Experimental results

- (TaNb)21(HfZrTi)26 (film, bcc, sputtered, nominal composition): superconducting temperature (measured) 5.6 K
- BSr2Ca4Cu5O13 (B-1245, highest reported, ideal formula): superconducting temperature (measured) 85 K
- La1.924Sr0.076CuO4 (ceramic, approximate value, sintered sample): superconducting temperature (measured) 24 K
- Nb3(Al0.3Sn0.3Ge0.2Ga0.1Si0.1) (Pm-3n, Cr3Si type): superconducting temperature (measured) 11 K
- HgBa2Ca2Cu3O8 (Hg-1223): superconducting temperature (measured) 134 K
- La1.85Sr0.15Cu0.975Zn0.025O4 (ceramic, tetragonal): superconducting temperature (measured) 15 K
- Ti (P63/mmc, α): superconducting temperature (measured) 0.38 K
- Ta5Mo35W5Re35Ru20 (tetragonal): superconducting temperature (measured) 6.29 K
- LaRu4Sb12 (Im-3, filled skutterudite): superconducting temperature (measured) 3.58 K
- Bi0.10In0.90: superconducting temperature (measured) 5.05 K
- LuOsB2 (Pnma): superconducting temperature (measured) 2.4 K
- Sr2CuO2(CO3)0.85(BO3)0.15 (tetragonal, onset, approximate, nominal composition, after treatment at 1100 C and 3 GPa): superconducting temperature (measured) 35 K
- Pb0.92Mo6S7.5 (Mo3Se4 type, rhombohedral): superconducting temperature (measured) 15.2 K
- Hf0.5Zr0.5V2: superconducting temperature (measured) 10.1 K
- Mg1.14Mo6.6S8 (hR15 (Mo6PbS8)): superconducting temperature (measured) 3.5 K
- Bi6Tl3: superconducting temperature (measured) 6.5 K
- Tl1.82Ba2CuO5.52 (polycrystal, tetragonal, as quenched): superconducting temperature (measured) 63 K
- Y(Ba0.4Sr0.6)2Cu3O7 (ceramic, 123 type, resistive midpoint, oxygen content 7-y): superconducting temperature (measured) 63.3 K
- Ti10Hf40Nb50: superconducting temperature (measured) 7 K
- Ta5Mo5W35Re35Ru20 (tetragonal): superconducting temperature (measured) 4.78 K
- BSr2Ca4Cu5O13 (tetragonal, oxygen content 13+delta): superconducting temperature (measured) 85 K
- HgBa2Ca2Cu3O9 (P4/mmm, Hg1223, oxygen content 9-δ, δ not stated; ambient pressure): superconducting temperature (measured) 134 K
- MgB2 (P6/mmm, AlB2 type): superconducting temperature (measured) 38.6 K
- SrTiO3 (reduced, oxygen deficient): superconducting temperature (measured) 0.3 K
- (PbS)1.14(TaS2)2 (polycrystal, misfit layer, monoclinic, resistive onset, zero resistance below 2.4 K): superconducting temperature (measured) 3.2 K
- LuBa2Cu3O7 (orthorhombic 1-2-3, zero resistance): superconducting temperature (measured) 88.2 K
- Nd1.85Ce0.15CuO3.95: superconducting temperature (measured) 20 K
- Sn1.2Mo6Se8 (Chevrel): superconducting temperature (measured) 6.8 K
- Pb (bulk): superconducting temperature (measured) 7.2 K
- Ba0.6K0.4BiO3: superconducting temperature (measured) 32 K
- PdBi2 (β): superconducting temperature (measured) 4.9 K
- HoMo6S8 (Chevrel phase, upper transition; reenters normal state at 0.69 K): superconducting temperature (measured) 1.2 K